Experimental results

- TiNi (Pm-3m, austenite (B2, CsCl type), shape-memory alloy): linear thermal expansion coefficient (experimental) 11 10⁻⁶/K